MnTa2O6 (niobite (columbite) type) by measurement -> unit cell a = 14.41 Å, b = 5.75 Å, c = 5.09 Å
ZnFe4(SO4)6(OH)2(H2O)18 (zincocopiapite) by measurement -> unit cell a = 7.35 Å, b = 18.16 Å, c = 7.28 Å
PbZrO3 (tetragonal perovskite, 296 K) by measurement -> unit cell c = 4.1 Å
Mg2B2O5 (L, monoclinic) by measurement -> unit cell b = 3.12 Å
BaTiO3 (Pm-3m, cubic, cubic state, above Curie point) by measurement -> unit cell a = 4 Å
Pd (polycrystal, 293 K) by measurement -> unit cell a = 3.89 Å
EuGd2Te4 (rhombohedral EuEr2Te4 type) by measurement -> unit cell a = 7.72 Å, c = 11.89 Å
MoC0.44 (P63/mmc, β-Mo2C, L'3 hcp) by measurement -> unit cell a = 2.99 Å, c = 4.72 Å
Bi2Sr2CaCu2O8.168 (film, 2.3e+21 carriers per cm³, overdoped; oxygen content inferred from Tc) by measurement -> unit cell c = 30.8 Å
Mn5(AsO4)2(OH)4 (arsenoclasite) by measurement -> unit cell c = 5.8 Å
EuB6 (Pm-3m, CaB6 type) by measurement -> unit cell a = 4.18 Å
TmFe4P12 (Im-3, filled skutterudite) by measurement -> unit cell a = 7.78 Å